Task: give the experimental result for PbTiO3 (ceramic, tetragonal, lightly doped ceramic, includes extrinsic contributions).
Answer: piezoelectric coefficient e15 2.96 C/m²

Q: What piezoelectric coefficient e15 has been measured for LiNbO3 (trigonal 3m)?
A: 3.7 C/m².

Q: What piezoelectric coefficient e15 has been measured for ZnO (wurtzite)?
A: -0.48 C/m².

Task: give the experimental result for (Pb0.94Sr0.06)(Ti0.47Zr0.53)O3 (ceramic, poled).
Answer: piezoelectric coefficient e15 12.7 C/m²

Task: give the experimental result for ZnO (hexagonal).
Answer: piezoelectric coefficient e15 -0.46 C/m²

Task: give the experimental result for Pb0.988(Ti0.48Zr0.52)0.976Nb0.024O3 (ceramic).
Answer: piezoelectric coefficient e15 12.3 C/m²

Q: What piezoelectric coefficient e15 has been measured for LiNbO3 (873 K)?
A: 4.32 C/m².

Task: give the experimental result for ZnO (P63mc, wurtzite).
Answer: piezoelectric coefficient e15 -0.48 C/m²